Experimental results

[measured] Rb2Mg(SO4)2(H2O)6 (monoclinic, 293 K): density = 2.386 g/cm³
[measured] AgPb18SbTe20 (polycrystal, cubic, calculated from lattice parameter): density = 8.02 g/cm³
[measured] MnHfF6 (powder, X-ray density): density = 4.25 g/cm³
[measured] UN (cubic): density = 14.32 g/cm³
[measured] Fe2SiO4 (Pnma, olivine): density = 4.33 g/cm³
[measured] Pb6Bi2S9 (beegerite, specific gravity of natural mineral): density = 7.27 g/cm³
[measured] PuSb (fcc): density = 9.86 g/cm³
[measured] PdSbSe (P213, milotaite, calculated from X-ray cell): density = 8.09 g/cm³